Values from experiment

compound	bulk modulus (measured) [GPa]
NaBr (298 K)	19
CaMgSiO4 (Pnma, monticellite, 300 K)	113